compound	unit cell (experimental)
Hg2Br2 (I4/mmm, β, Hg2Cl2 type)	a = 4.666 Å, c = 11.133 Å
CeMnO3 (orthorhombic perovskite)	a = 5.537 Å, b = 5.557 Å, c = 7.821 Å
In2Te3 (F-43m, zincblende, defect structure)	a = 6.158 Å
K2NiF4 (I4/mmm, K2NiF4 type)	a = 4.012 Å, c = 13.076 Å
Ca3SiO5 (powder, M1, pseudo-orthohexagonal cell, 1253 K)	a = 12.333 Å, b = 7.137 Å, c = 25.442 Å
Ni13P3Sn8 (T4, Ni13P3Sn8 type, triclinic)	b = 21.367 Å
DyZn (Pm-3m, CsCl type, 298 K)	a = 3.562 Å
AgY (Pm-3m, CsCl type, 298 K)	a = 3.62 Å